Reported measurements

Ge (for Li) by measurement -> activation energy of diffusion 0.57 eV
Ca5(PO4)3F (fluorapatite, above about 1250 K, heated in D2O, for OD) by measurement -> activation energy of diffusion 2.7 eV
Li (at the melting temperature, for Li) by measurement -> activation energy of diffusion 0.55 eV
GaSb (for Cd, 913 to 1073 K) by measurement -> activation energy of diffusion 0.72 eV